Measured properties

compound & method & thermal conductivity [W/(m K)] \\
\hline
Na0.46Ca0.54Al1.54Si2.46O8 (polycrystal, plagioclase, mineral aggregate, average over orientations, 298 K) & experiment & 1.53 \\